Values from experiment

Researchers measured Mo (at 13.5 nm) and found that its refractive index is 0.921.